Measured properties

As measured, GaAs (approximate, far from InAs dots in a heterostructure, scanning tunnelling spectroscopy) is found to have a band gap of 1.4 eV.
As measured, CuGa0.75In0.25Se2 (film, chalcopyrite, spray-pyrolysed) is found to have a band gap of 1.4 eV.
As measured, Ru2Si3 (high-temperature modification, thermal gap, resistivity vs temperature, 1400 to 1700 K) is found to have a band gap of 0.4 eV.
As measured, GaAs (zero-temperature value of the Varshni relation, 0 K) is found to have a band gap of 1.5 eV.
MgO (Fm-3m, NaCl type) was studied experimentally, and its band gap equals 8.0 eV.
AlN (extrapolated to 0 K, 0 K) was studied experimentally, and its band gap equals 6.2 eV.
As measured, In2O3 (indirect forbidden, optical absorption) is found to have a band gap of 2.6 eV.
GaN (wurtzite, direct, 0 K) was studied experimentally, and its band gap equals 3.5 eV.
AlSb was studied experimentally, and its band gap equals 1.5 eV.
Se (300 K) was studied experimentally, and its band gap equals 1.8 eV.
SnTe (band order inverted relative to PbTe, 77 K) was studied experimentally, and its band gap equals 0.3 eV.
PbSe (Fm-3m, halite) was studied experimentally, and its band gap equals 0.3 eV.
SiO2 (amorphous, film, thermally grown oxide) was studied experimentally, and its band gap equals 8.8 eV.
As measured, SiC (P63mc, 6H, indirect, approximate, E perpendicular to c, optical absorption) is found to have a band gap of 3.0 eV.
As measured, GaN (300 K) is found to have a band gap of 3.4 eV.
GaAs (p-type) was studied experimentally, and its band gap equals 1.4 eV.
CaO was studied experimentally, and its band gap equals 7.4 eV.
InSb (F-43m, zinc blende) was studied experimentally, and its band gap equals 0.2 eV.
As measured, Cu2O (Pn-3m, cuprite, direct, dipole-forbidden; yellow exciton series limit, exciton series in absorption) is found to have a band gap of 2.2 eV.
As measured, Cs2AgBiBr6 (indirect) is found to have a band gap of 2.0 eV.
As measured, CdS (direct, 300 K) is found to have a band gap of 2.5 eV.
As measured, Pb2V2Se2O11 (triclinic) is found to have a band gap of 2.4 eV.
BAs (indirect, ellipsometry, 298 K) was studied experimentally, and its band gap equals 2.0 eV.
As measured, SiC (β) is found to have a band gap of 2.3 eV.
As measured, CuWO4 (distorted wolframite) is found to have a band gap of 2.3 eV.
As measured, EuTe (Fm-3m, NaCl type, 4f to 5d(t2g) conduction band) is found to have a band gap of 2.0 eV.
LiI (film, absorption shoulder assigned to onset of band-to-band transitions, optical absorption) was studied experimentally, and its band gap equals 5.9 eV.
As measured, WO3 (n-type) is found to have a band gap of 2.8 eV.
As measured, SrTiO3 (n-type electrode) is found to have a band gap of 3.4 eV.
As measured, CaS (Fm-3m, NaCl type, indirect, X conduction band to Gamma valence band, 2 K) is found to have a band gap of 4.4 eV.
ZrSe2 was studied experimentally, and its band gap equals 1.2 eV.
As measured, ZnGa2Te4 (defect chalcopyrite structure uncertain, 298 K) is found to have a band gap of 1.4 eV.